Measured properties

- Cu2O (film, undoped, sputtered, as-grown, Hall, 298 K): hole mobility (measured) 10 cm²/(V s)
- MnTe (5e+19 carriers per cm³, p-type, 310 K): hole mobility (measured) 6 cm²/(V s)
- Hg0.8Cd0.2Te (p-type, 77 K): hole mobility (measured) 800 cm²/(V s)
- SiC (F-43m, 3C, 600 K): hole mobility (measured) 7 cm²/(V s)
- Si (high purity, 298 K): hole mobility (measured) 500 cm²/(V s)
- InP (cubic, -43m, undoped, 300 K): hole mobility (measured) 150 cm²/(V s)
- CsSb (orthorhombic): hole mobility (measured) 100 cm²/(V s)
- Si (7.6e+16 carriers per cm³, p-type, B-doped, Hall, 298 K): hole mobility (measured) 277 cm²/(V s)